Measured properties

- Au (for Co): activation energy of diffusion (measured) 42 kcal/mol
- Ni (for Mn): activation energy of diffusion (measured) 67 kcal/mol
- U (γ, chemical diffusion, solid solution range, for Sr, 1073 to 1273 K): activation energy of diffusion (measured) 47 kcal/mol
- Au0.51Zn0.49 (β′ (ordered), for Au, 701 to 923 K): activation energy of diffusion (measured) 32 kcal/mol
- Fe (Im-3m, polycrystal, α, for Cr, 1048 to 1148 K): activation energy of diffusion (measured) 58 kcal/mol
- Pu (polycrystal, ε, for Cu, 773 to 853 K): activation energy of diffusion (measured) 12 kcal/mol
- V (Im-3m, bcc, low-temperature term of two-exponential fit, for V): activation energy of diffusion (measured) 68 kcal/mol
- Al2O3 (for O, along normal to (1-102), 1858 to 2113 K): activation energy of diffusion (measured) 188 kcal/mol
- V (self-diffusion, high-temperature data, for V): activation energy of diffusion (measured) 92 kcal/mol
- Fe (Fm-3m, polycrystal, γ, for Co, 1411 to 1613 K): activation energy of diffusion (measured) 73 kcal/mol
- Ti (polycrystal, β, for Sn, 1223 to 1873 K): activation energy of diffusion (measured) 32 kcal/mol
- Na2Si2O5 (amorphous, glass, self-diffusion, for Na, 373 to 673 K): activation energy of diffusion (measured) 16 kcal/mol
- Ti (β, for N, 1173 to 1843 K): activation energy of diffusion (measured) 34 kcal/mol
- Ag0.748Au0.252 (for Ag, 929 to 1183 K): activation energy of diffusion (measured) 43 kcal/mol
- Ag (infinite dilution, for Hg): activation energy of diffusion (measured) 38 kcal/mol
- Ti (β, chemical diffusion, 0 at.% Mo, for Mo, 1483 to 1873 K): activation energy of diffusion (measured) 47 kcal/mol
- Sn (for Sb, in the basal plane, 463 to 499 K): activation energy of diffusion (measured) 29 kcal/mol
- Fe (Im-3m, α, for Mo, 1023 to 1123 K): activation energy of diffusion (measured) 49 kcal/mol
- Fe (γ, for N, 1373 K): activation energy of diffusion (measured) 34 kcal/mol
- Ni0.948Cr0.052 (for C, 873 to 1173 K): activation energy of diffusion (measured) 37 kcal/mol
- Nb (polycrystal, for U, 2073 to 2273 K): activation energy of diffusion (measured) 77 kcal/mol
- Ti (polycrystal, β, for Ag, 1213 to 1843 K): activation energy of diffusion (measured) 43 kcal/mol
- Sn (self-diffusion, atmospheric pressure, for Sn, along c, 434 to 499 K): activation energy of diffusion (measured) 26 kcal/mol
- Au (polycrystal, for Au, 973 to 1323 K): activation energy of diffusion (measured) 42 kcal/mol